formula & method & refractive index \\
\hline
PuO2 (at 589 nm) & experiment & 2.402 \\
GaSb (F-43m, at 10600 nm, zincblende) & experiment & 3.8 \\
Nb2O5 (film, approximate, visible range) & experiment & 2.3 \\
K3Li2Nb5O15 (tungsten bronze, n0, in the basal plane) & experiment & 2.28 \\
Mg2Al4Si5O18 (at 589 nm, cordierite, greatest principal value) & experiment & 1.56 \\
MgAl2O4 (Fd-3m, ceramic, at 4000 nm, spinel) & experiment & 1.62 \\
TeO2 (at 632.8 nm, tetragonal, along c) & experiment & 2.411 \\
KH2PO4 (at 589 nm, tetragonal, along c) & experiment & 1.47 \\
UO4(H2O)4 (at 589 nm, studtite, least principal value) & experiment & 1.537 \\
Lu2SiO5 (at 420 nm, Ce-activated) & experiment & 1.82 \\
KMgCl3(H2O)6 (at 589 nm, carnallite, orthorhombic, greatest principal value) & experiment & 1.494 \\
SiO2 (P3221, at 589 nm, quartz, along c) & experiment & 1.553 \\
CaSiO3 (at 589 nm, pseudowollastonite, greatest principal value) & experiment & 1.654 \\
Ag (at 650 nm, bulk metal) & experiment & 0.07 \\
Ca2Al2.43Fe0.57Si3O12(OH) (at 589 nm, epidote, least principal value) & experiment & 1.7228 \\
GeO2 (amorphous, at 587.1 nm) & experiment & 1.61 \\
CaCO3(H2O) (monohydrocalcite, in the basal plane) & experiment & 1.59 \\
KNd(SO4)2(H2O)2 (at 589 nm, least principal value) & experiment & 1.545 \\
Ca4Al2O7(H2O)8 (at 589 nm, in the basal plane) & experiment & 1.519 \\
Au (at 540 nm) & experiment & 0.3 \\
Na12.4Al12.2Si35.8O96(H2O)18.4 (Ia-3d, powder, at 589 nm, analcite, 298 K) & experiment & 1.47 \\
Se (trigonal, from 9 to 23 um, along c, 300 K) & experiment & 3.58 \\
LiAlFPO4 (at 589 nm, amblygonite, least principal value) & experiment & 1.578 \\
CaTiSiO5 (at 589 nm, titanite, yellow light, greatest principal value) & experiment & 2.054 \\